Measured properties

compound	static permittivity (experimental)
Ba2NaNb5O15 (constant stress, along b)	247
Al2O3 (ceramic, microwave frequency)	10
La2Hf2O7 (film, 25 nm epitaxial film on Si(001), high frequency, approximate, 298 K)	22
LiGaO2 (constant stress, along a)	7.18